- CuB(OH)4Cl (P4/n, bandylite, from X-ray cell): density (experimental) 2.81 g/cm³